Laboratory data

In the laboratory, BaO (donor, tentative assignment to oxygen vacancy, for O vacancy) shows a defect level below the conduction band of 2 eV. In the laboratory, Si (irradiated n-type float-zone Si, for interstitial C) shows a defect level below the conduction band of 0.12 eV. According to lab measurements, GaP (Zn-O complex, for Zn-O, 300 K) has a defect level below the conduction band of 0.282 eV. According to lab measurements, GaAs (donor, for Si) has a defect level below the conduction band of 0.00581 eV. In the laboratory, Si (n-type epitaxial, ion-implanted, for P-vacancy complex) shows a defect level below the conduction band of 0.46 eV. In the laboratory, GaN (deep trap associated with Si, not the shallow donor, for Si) shows a defect level below the conduction band of 0.59 eV. According to lab measurements, CaS (electron trap, glow peak at 226 K, for S vacancy) has a defect level below the conduction band of 0.32 eV.